Laboratory data

compound, source, refractive index
"Pb5(AsO4)3Cl (at 589 nm, mimetesite, along c)", measured, 2.1